It takes 1.54 eV to lift an electron across the band gap of Fe2SiS4. What is the band gap of FeCo? It has none, as it is a metal.